Values from experiment

formula & method & formation enthalpy [kJ/mol] \\
\hline
UCl4(NH3)12 & experiment & -2220 \\